Experimental results

formula & method & activation energy of diffusion [kcal/mol] \\
\hline
Nb0.15Zr0.85 (polycrystal, for Nb, 1473 to 1773 K) & experiment & 58 \\
Cu0.525Zn0.475 (Im-3m, β, A2 bcc, 47-48 at% Zn, disordered, for Zn, 772 to 991 K) & experiment & 18.8 \\
Ag (dilute impurity, for Cd) & experiment & 41.7 \\
KAl3Si3O10(OH)2 (muscovite, for Ar) & experiment & 56 \\
Cu (for Si) & experiment & 40 \\
Ni (fcc, slight Arrhenius curvature, for Ni) & experiment & 68 \\
Fe (Fm-3m, γ (fcc), dilute, for O) & experiment & 40.2 \\
Cu0.972Al0.028 (polycrystal, for Cu, 1073 to 1313 K) & experiment & 48 \\